Experimental results

## U3As4 (I-43d, Th3P4 structure)
Lab-measured results
magnetic order: ferromagnetic

## BiFeO3 (R3c, rhombohedrally distorted perovskite, G-type with long-range cycloidal spin arrangement)
Lab-measured results
magnetic order: antiferromagnetic

## PrO2 (stoichiometric, prepared under oxygen pressure above 200 atm)
Lab-measured results
magnetic order: antiferromagnetic

## MnBi4Te7 (A-type)
Lab-measured results
magnetic order: antiferromagnetic

## MnAl (τ, L1_0)
Lab-measured results
magnetic order: ferromagnetic

## PrCuAl (Fe2P type)
Lab-measured results
magnetic order: ferromagnetic

## U2Pd2In (tetragonal)
Lab-measured results
magnetic order: antiferromagnetic

## TbNiSn
Lab-measured results
magnetic order: antiferromagnetic

## KFeF3 (canted, weakly ferromagnetic at low temperature)
Lab-measured results
magnetic order: antiferromagnetic

## CaCu3Ti4O12 (G-type)
Lab-measured results
magnetic order: antiferromagnetic

## FeNbO4 (monoclinic)
Lab-measured results
magnetic order: antiferromagnetic

## Fe (film, ultrathin film, few atomic layers)
Lab-measured results
magnetic order: ferromagnetic

## Sr0.45Ba0.55Mn0.95Ti0.05O3 (perovskite)
Lab-measured results
magnetic order: antiferromagnetic

## Sr2Zn2Fe28O46 (X-type hexaferrite)
Lab-measured results
magnetic order: ferrimagnetic

## Ni85P15 (amorphous, weakly ferromagnetic)
Lab-measured results
magnetic order: ferromagnetic

## Sr11La3Cu24O41
Lab-measured results
magnetic order: antiferromagnetic

## Cu2MnGa (Heusler)
Lab-measured results
magnetic order: ferromagnetic

## CrCl3 (P3112)
Lab-measured results
magnetic order: antiferromagnetic

## Ti0.75Fe0.1Co0.15O2 (monolayer, exfoliated titania nanosheets, at room temperature, 298 K)
Lab-measured results
magnetic order: ferromagnetic

## LaMnO3 (Pnma, orthorhombic perovskite, canted)
Lab-measured results
magnetic order: antiferromagnetic

## MnAu2 (I4/mmm, tetragonal, helical)
Lab-measured results
magnetic order: antiferromagnetic

## FeCo (Pm-3m, L2_0, atomically ordered)
Lab-measured results
magnetic order: ferromagnetic

## NdCo2Si2 (I4/mmm, ThCr2Si2 type, collinear, low temperature)
Lab-measured results
magnetic order: antiferromagnetic

## YCo12B6
Lab-measured results
magnetic order: ferromagnetic